Reported measurements

- Ca(UO2)2(VO4)2(H2O)9 (at 589 nm, tyuyamunite, least principal value): refractive index (experimental) 1.72
- BaSO4 (Pnma, at 589.3 nm, baryte, birefringent): refractive index (experimental) 1.648
- LiNbO3 (at 1550 nm, telecom C-band, in the basal plane): refractive index (experimental) 2.21
- Pb4(SO4)(CO3)2(OH)2 (Pbca, at 589 nm, macphersonite, greatest principal value): refractive index (experimental) 2.01
- Ca1.04Al2.07Si0.93O6 (at 589 nm, clinopyroxene, middle principal value): refractive index (experimental) 1.714
- Y2(SO4)3(H2O)8 (at 589 nm, monoclinic, greatest principal value): refractive index (experimental) 1.5755
- (NH4)2UO2(SO4)2(H2O)2 (at 589 nm, greatest principal value): refractive index (experimental) 1.6
- TeO2 (P41212, at 6000 nm, paratellurite, in the basal plane): refractive index (experimental) 2.042
- SiO2 (at 589 nm, high quartz (α-quartz in source's naming), high-temperature form, in the basal plane): refractive index (experimental) 1.533
- Ca(B(OH)4)2 (P-1, at 589 nm, frolovite, middle principal value): refractive index (experimental) 1.572
- (Pb3MgNb2O9)0.20667(PbTiO3)0.38 (at 435.8 nm, in the basal plane, 298 K): refractive index (experimental) 2.828
- MgO (nominal over transparency range): refractive index (experimental) 1.72
- LiYF4 (at 1060 nm, Nd-doped, in the basal plane): refractive index (experimental) 1.4481
- Rb2PdCl4 (at 589 nm, along c): refractive index (experimental) 1.533
- Zn3(AsO4)2(H2O)8 (at 589 nm, koettigite, greatest principal value): refractive index (experimental) 1.671
- ZnSiP2 (I-42d, at 600 nm, in the basal plane, 300 K): refractive index (experimental) 3.31
- Fe3(PO4)2(H2O)8: refractive index (experimental) 1.579
- KCl (at 199 nm, 293 K): refractive index (experimental) 1.7172
- Ru (at 590 nm, along c): refractive index (experimental) 3.69
- Rb2PdCl4 (at 589 nm, in the basal plane): refractive index (experimental) 1.715
- Al3(PO4)(OH)6(H2O)6 (at 589 nm, evansite, natural, colorless, isotropic, approximate): refractive index (experimental) 1.485
- LiNbO3 (R3c, at 4000 nm, 0.5 wt% MgO added, in the basal plane, 298 K): refractive index (experimental) 2.1193
- RbH2AsO4 (at 546 nm, paraelectric, point group -42m, along c): refractive index (experimental) 1.52
- CuSO4(H2O)7 (at 589 nm, least principal value): refractive index (experimental) 1.47
- Sr (film, at 578 nm, evaporated): refractive index (experimental) 0.61
- SiO2 (at 589.3 nm, 300 K): refractive index (experimental) 1.544
- Ta2O5 (film, at 630 nm, crystalline, annealed at 650 C): refractive index (experimental) 2.05
- ZnS (below the gap): refractive index (experimental) 2.26
- ZnS (F-43m, at 589 nm, sphalerite, low-iron natural mineral): refractive index (experimental) 2.37
- LiNbO3 (film, at 1550 nm, in the basal plane): refractive index (experimental) 2.21
- As2S3 (amorphous, at 3000 nm): refractive index (experimental) 2.4161
- In (at 633 nm): refractive index (experimental) 1.03